NaAlSi2O6 (jadeite, P-V-T fit at zero pressure, K'=4 fixed, 300 to 1700 K) | measured | volume thermal expansion coefficient 26 10⁻⁶/K
HfMg(WO4)3 (Pnma, orthorhombic, above 400 K) | measured | volume thermal expansion coefficient -3.7 10⁻⁶/K
KI (200 K) | measured | volume thermal expansion coefficient 114.8 10⁻⁶/K
Mn3Al2(SiO4)3 (garnet (spessartite), 293 K) | measured | volume thermal expansion coefficient 15 10⁻⁶/K
Ga (solid, mean of several measurements) | measured | volume thermal expansion coefficient 54 10⁻⁶/K
Ag (273 K) | measured | volume thermal expansion coefficient 54 10⁻⁶/K
Mg2Al4Si5O18 (cordierite, natural mineral, 297 to 1048 K) | measured | volume thermal expansion coefficient 7 10⁻⁶/K
CsI | measured | volume thermal expansion coefficient 146 10⁻⁶/K